Experimental results

compound & method & density [g/cm³] \\
\hline
Mn (beta, 293 K) & experiment & 7.29 \\
Ba4Mn4Fe2(Si2O7)2(SO4)2O2(OH)2 (zinkgruvanite, triclinic, calculated from X-ray cell) & experiment & 4.42 \\
Cu8SiS6 (cubic, directly measured density) & experiment & 5.01 \\
Na (solid near melting point) & experiment & 0.951 \\
Tl3PS4 (Pnma, K3PS4 type, X-ray density) & experiment & 6.04 \\
NaAlSi2O6(H2O) (analcite, specific gravity) & experiment & 2.3 \\
Be (fibre) & experiment & 1.84 \\
MgAl2O4 (spinel, natural gem) & experiment & 3.6 \\
TlCu5SbS2 (rohaite, calculated from X-ray cell) & experiment & 7.752 \\
ZnV2O4 (Fd-3m, spinel) & experiment & 5.16 \\
PbS (galena, specific gravity of natural mineral) & experiment & 7.5 \\
Nd2Si2O7 (P212121, orthorhombic P212121) & experiment & 4.98 \\
Po (α, 298 K) & experiment & 9.196 \\
Zr3Zn2 & experiment & 6.6 \\
MnBr2 (298 K) & experiment & 4.385 \\
Al2O3 (ceramic, 99.9% alumina, ivory grade) & experiment & 3.96 \\
TlO1.53 (Ia-3, cubic, D5_3 type) & experiment & 9.68 \\
PCl5 (90 K) & experiment & 2.255 \\
Mg2Ca0.2Fe0.5Al5.3Si4O17.6(OH)2.4 (yoderite) & experiment & 3.39 \\
CsI (initial density of shock specimen) & experiment & 4.49 \\
La2Be2O5 (C2/c, monoclinic, X-ray density) & experiment & 6.061 \\
Nb5Si3 (β) & experiment & 7.19 \\
VC & experiment & 5.8 \\
TeO2 (amorphous, 298 K) & experiment & 5.11 \\
C (diamond, natural diamond) & experiment & 3.51 \\
Fe3Al2(SiO4)3 (Ia-3d, almandite (garnet), printed as specific gravity) & experiment & 4.25 \\
HgS (cinnabar) & experiment & 8.13 \\
Cu5FeS4 (bornite, given as specific gravity) & experiment & 5 \\
FeNb3S6 (P6322) & experiment & 4.99 \\
GeO2 (rutile, 298 K) & experiment & 6.28 \\
GdFeO3 (Pnma, X-ray density) & experiment & 7.531 \\
Mn2N & experiment & 6.572 \\